Experiment gives InP (vs CuI; dilute 129I impurity from implanted 129mTe, after laser annealing, probably substitutional site, for I, 4.2 K) an isomer shift of -0.53 mm/s. Experiments find that GaSbO4 (relative to BaSnO3 source, for Sb, 4.2 K) has an isomer shift of 0.34 mm/s. Experiments find that Co0.5Zn0.5Fe2O4 (Fd-3m, spinel, against metallic iron, octahedral B site, for Fe, 298 K) has an isomer shift of 0.279 mm/s. Experiment gives Na2SnS2Se (relative to BaSnO3 source at room temperature, for Sn, 77 K) an isomer shift of 1.36 mm/s. Experiment gives Fe2Zr (Fd-3m, C15, relative to alpha-Fe, for Fe, 298 K) an isomer shift of -0.155 mm/s. Experiments find that Sb2S3 (relative to SnO2 (or CaSnO3) source, source also at 80 K, for Sb, 80 K) has an isomer shift of -14.4 mm/s. Experiments find that CuFeS2 (chalcopyrite, relative to alpha-Fe, first of two fitted Fe sites, for Fe, 110 K) has an isomer shift of 0.275 mm/s. Experiment gives Sm2BaZn0.99Fe0.01O5 (Pnma, powder, relative to alpha-Fe at 300 K; additional doublet, for Fe, 298 K) an isomer shift of 0.13 mm/s. Experiment gives YTe (against ZnTe source, for Te, 77 K) an isomer shift of 0.5 mm/s. Experiments find that FeBr2(NH3)6 (relative to iron metal, for Fe, 298 K) has an isomer shift of 1.04 mm/s. Experiments find that Na2TeO3 (vs 125I/Cu source, for Te, 80 K) has an isomer shift of 0.42 mm/s. Experiment gives Ru(NH3)5Cl3 (relative to Ru metal, for Ru, 4.2 K) an isomer shift of -0.53 mm/s.